Experimental results

TiC (ceramic, 100 g load, combustion synthesised and dynamically compacted, 95% dense) | experimental | Knoop hardness 26.7 GPa
SiC (ceramic, 0.5 wt% B4C-2 wt% C additive, hot pressed 2200 C, mixed polytypes) | experimental | Knoop hardness 21.2 GPa
TiC | experimental | Knoop hardness 24.2 GPa
Si3N4 (ceramic, hot-pressed, 100 g load) | experimental | Knoop hardness 19.1 GPa
BN (cubic, 4.9 N load) | experimental | Knoop hardness 43 GPa
C (Fd-3m, (110) face, diamond, type II, 1 kg load, along [001], 298 K) | experimental | Knoop hardness 113 GPa
C (Fd-3m, (111) face, diamond, type I, load 4.9 N, along [11-2], 298 K) | experimental | Knoop hardness 61.74 GPa
Al2O3 (polycrystal, minimum versus grain size, 60-100 um grains, 0.5 kg load, 298 K) | experimental | Knoop hardness 15.8 GPa
Mg3Si4O10(OH)2 (talc) | experimental | Knoop hardness 0.2 GPa
Al2O3 | experimental | Knoop hardness 21 GPa
SiC (polycrystal, minimum versus grain size, 10 um grains, 1 kg load, 298 K) | experimental | Knoop hardness 20 GPa
AlN (P63mc, (0001) face, wurtzite, approximate) | experimental | Knoop hardness 12 GPa
ZnS (polycrystal, cubic, approximate, grain size about 0.8 um, apparently low load) | experimental | Knoop hardness 3 GPa
Al2O3 (fused abrasive grain, 100 g load) | experimental | Knoop hardness 21 GPa
BP | experimental | Knoop hardness 32 GPa
BN (F-43m, zincblende) | experimental | Knoop hardness 46.1 GPa
HfB2 (hexagonal) | experimental | Knoop hardness 23.5 GPa
SiC (approximate guide value, abrasive grain) | experimental | Knoop hardness 25 GPa
Co (P63/mmc, hcp, maximum over indenter orientations and crystal faces) | experimental | Knoop hardness 2.5 GPa
Cu3Au (ordered) | experimental | Knoop hardness 2 GPa
MgO (Fm-3m, NaCl structure, maximum over indenter orientations and crystal faces) | experimental | Knoop hardness 8 GPa
LaB6 ((001) face, load 5 N, melt-grown, 298 K) | experimental | Knoop hardness 18.1 GPa
Al2O3 (ceramic, cutting-tool ceramic) | experimental | Knoop hardness 15.6 GPa
MgAl2O4 ((100) face, 100 gf load, average over indenter orientations) | experimental | Knoop hardness 16.5 GPa
ZnSe | experimental | Knoop hardness 1.2 GPa
EuB6 (polycrystal, load 980 mN) | experimental | Knoop hardness 18.73 GPa
Al2O3 (ceramic, cutting tool material) | experimental | Knoop hardness 17.1 GPa
SiO2 (amorphous) | experimental | Knoop hardness 8 GPa
CuAu (disordered) | experimental | Knoop hardness 2 GPa
C (Fd-3m, (001) face, diamond, Type I, along [110]) | experimental | Knoop hardness 81.3 GPa
TiO2 (P42/mnm, polycrystal, rutile, 200 g load, 298 K) | experimental | Knoop hardness 8.8 GPa
GaAs (F-43m, film, zincblende, Ge-doped p-type epitaxial) | experimental | Knoop hardness 5.98 GPa